Measurements on Tl2Ba2CuO6 (I4/mmm) yield a unit cell of a = 3.866 Å, c = 23.225 Å. Measurements on VC0.88 (Fm-3m, B1) yield a unit cell of a = 4.166 Å. By experiment, one obtains for H2O (P63/mmc, ice Ih, first of two crystals) a unit cell of a = 4.511 Å, c = 7.349 Å. Measurements on Cu26Ta2Sn6S32 (polycrystal, cubic, hot-pressed sintered compact) yield a unit cell of a = 10.885 Å. Measurements on Ce0.8Sm0.2O1.9 (Fm-3m, powder, fluorite) yield a unit cell of a = 5.433 Å. Measurements on Cs2AmO2Cl4 (cubic) yield a unit cell of a = 15.1 Å. By experiment, one obtains for AgBr (Fm-3m, NaCl structure) a unit cell of a = 5.76 Å. By experiment, one obtains for Ru2Sn3 (P-4c2, tetragonal Ru2Sn3 type, 298 K) a unit cell of a = 6.178 Å. By experiment, one obtains for Ag2BaSiS4 (tetragonal) a unit cell of a = 6.751 Å, c = 7.996 Å. Measurements on KB5O8 (α) yield a unit cell of c = 21.54 Å. Measurements on Fe2VSi (Fm-3m, L2_1) yield a unit cell of a = 5.675 Å. Measurements on Ga2Se3 yield a unit cell of a = 5.43 Å.